According to lab measurements, In0.75Al0.25N (approximate value) has a pressure slope of the gap of 35 meV/GPa.
In the laboratory, Te (film, evaporated layers, to 2 kbar, resistivity under pressure) shows a pressure slope of the gap of -110 meV/GPa.
In the laboratory, GaAs0.885P0.115 (direct gap, N-doped, 0-40 kbar, photoluminescence) shows a pressure slope of the gap of 107.4 meV/GPa.
In the laboratory, NaI (Fm-3m, NaCl structure, from shift of lowest exciton absorption peak, up to 3 kbar, UV absorption under pressure) shows a pressure slope of the gap of 143 meV/GPa.